Experimental results

## BaMnF4
Measured results
elastic constant C44: 19.85 GPa

## FeSiO3 (ferrosilite (orthorhombic pyroxene), 298 K)
Measured results
elastic constant C44: 59 GPa

## NaBr (80 K)
Measured results
elastic constant C44: 10.6 GPa

## Ge (diamond)
Measured results
elastic constant C44: 67 GPa

## Sb (R-3m, α-As type)
Measured results
elastic constant C44: 39.5 GPa

## KF (Fm-3m, NaCl type, adiabatic, 300 K)
Measured results
elastic constant C44: 12.52 GPa

## SrF2 (Fm-3m, fluorite, 300 K)
Measured results
elastic constant C44: 31.28 GPa

## Ta (Im-3m, bcc, adiabatic, 298 K)
Measured results
elastic constant C44: 82.47 GPa

## Si (Fd-3m, diamond cubic, p-type, 410 ohm cm, 298 K)
Measured results
elastic constant C44: 79.6 GPa

## FeS2 (pyrite, 298 K)
Measured results
elastic constant C44: 105.2 GPa

## RbBr (220 K)
Measured results
elastic constant C44: 3.86 GPa

## InAs (293 K)
Measured results
elastic constant C44: 39.59 GPa

## Cu (fcc)
Measured results
elastic constant C44: 75.8 GPa

## PbS (Fm-3m, galena, 298 K)
Measured results
elastic constant C44: 27.2 GPa

## PbS (Fm-3m, galena, 298 K)
Measured results
elastic constant C44: 23 GPa

## Th (Fm-3m, α, fcc, adiabatic, 300 K)
Measured results
elastic constant C44: 47.9 GPa